Measured properties

compound & method & Grüneisen parameter \\
\hline
RbCl (Fm-3m, NaCl structure, high-temperature limit) & experiment & 1.5 \\